## Ba3Co2Fe24O41 (P63/mmc, Z-type hexaferrite, X-ray density)
Experimental results
density: 5.3 g/cm³

## CoV2O4 (Fd-3m, spinel)
Experimental results
density: 5 g/cm³

## Pt0.798Ir0.202 (20 wt% Ir)
Experimental results
density: 22 g/cm³

## HfMo2 (approximate)
Experimental results
density: 12 g/cm³

## SrBi2Ta2O9 (orthorhombic layered perovskite, theoretical density from lattice constants)
Experimental results
density: 8.8 g/cm³

## KNaAl2Si6O16 (anorthoclase)
Experimental results
density: 2.6 g/cm³

## Ni2SiO4 (olivine, 298 K)
Experimental results
density: 4.9 g/cm³

## Tl4SiS4 (monoclinic, calculated from lattice parameters)
Experimental results
density: 6.6 g/cm³

## Pu (monoclinic, theoretical density from unit cell, 298 K)
Experimental results
density: 20 g/cm³

## SbBr3 (P212121, alpha, calculated from X-ray cell)
Experimental results
density: 4.4 g/cm³

## P4O10 (Fdd2, orthorhombic)
Experimental results
density: 2.7 g/cm³

## Rh (fcc, 293 K)
Experimental results
density: 12 g/cm³